According to lab measurements, Zn has a heat of fusion of 7.4 kJ/mol. In the laboratory, LiNbO3 (trigonal) shows a heat of fusion of 71 kJ/mol. According to lab measurements, CoO has a heat of fusion of 40 kJ/mol. According to lab measurements, TeF4 has a heat of fusion of 23 kJ/mol.